| formula | Grüneisen parameter, experimental |
|---|---|
| KF (298 K) | 1.4 |
| Mg2Ge (high-temperature value) | 1.4 |
| TlBr (Pm-3m, CsCl type, 300 K) | 2.8 |
| Rh (298 K) | 2.3 |
| Lu2O3 (Ia-3, polycrystal, Mn2O3 type, 96% dense, 293 K) | 1.1 |
| EuO (Fm-3m, rocksalt, vibrational part, approximate, well above Curie temperature) | 1.9 |
| Ni (from measured expansion, compressibility, heat capacity, 298 K) | 1.9 |
| Fe | 1.5 |
| KNiF3 (Pm-3m, perovskite, 298 K) | 1.4 |
| NaCl (thermal Grüneisen parameter) | 1.6 |
| Sn | 1.8 |
| KMgF3 | 1.6 |